- WO3 (monoclinic): static permittivity (measured) 31
- Pb0.95Sr0.05(Zn0.333Nb0.667)0.2(Zr0.5Ti0.5)0.8O3 (ceramic, poled ceramic, tetragonal and rhombohedral phases coexist): static permittivity (measured) 2200
- SiO2 (amorphous, silica glass, at 1 MHz, 298 K): static permittivity (measured) 3.8
- Tb4O7 (at 0.5 to 1.5 MHz, 293 K): static permittivity (measured) 32.1
- SrTiO3 (film, approximate, crystallised by 550-600 C anneal, 50 nm ALD film, Sr-rich (~60 at% Sr), Pt electrodes, at 100 kHz): static permittivity (measured) 85
- Bi0.473Na0.473Ba0.054TiO3 (Mn-doped, along [111]): static permittivity (measured) 279
- CaTiO3 (ceramic, perovskite, 100 Hz to 100 MHz, 299 K): static permittivity (measured) 167
- Ca(In0.5Nb0.5)O3 (ceramic, perovskite, microwave frequency): static permittivity (measured) 30
- BaTiO3 (ceramic, poled ceramic, along poling axis (eps33)): static permittivity (measured) 1700
- SrPr0.5Ta0.5O3 (ceramic, microwave frequency): static permittivity (measured) 32
- Ba4(Nd0.85Bi0.15)9.3333Ti18O54 (ceramic, microwave frequency): static permittivity (measured) 99.1
- Ba(Yb0.5Nb0.5)O3 (ceramic, at 8.7 GHz): static permittivity (measured) 28.3
- Si (approximate value): static permittivity (measured) 11.8
- LiGaO2 (clamped, eps33, along c): static permittivity (measured) 8.3
- MnS (γ): static permittivity (measured) 8.2
- CsBr (Pm-3m, CsCl structure, 300 K): static permittivity (measured) 6.68
- Pb0.6Ca0.4Fe0.5Nb0.5O3 (ceramic, at 2.3 GHz): static permittivity (measured) 154
- BaTiO3 (ceramic, tetragonal, approximate, low field, 298 K): static permittivity (measured) 1400
- (NH4)2Mg2(SO4)3 (polycrystal, langbeinite structure, 298 K): static permittivity (measured) 4.8
- ZnS (polycrystal, static (DC), 298 K): static permittivity (measured) 8.4
- SrAl0.5Nb0.5O3 (ceramic, microwave frequency, labelled O2, sintered at 1550 C): static permittivity (measured) 19
- Ba2Sr3Nb4O15 (ceramic, at 4.7 GHz): static permittivity (measured) 50
- NaCl (at 2 MHz, 293 K): static permittivity (measured) 5.62
- PbTiO3 (film, reactively sputtered film): static permittivity (measured) 80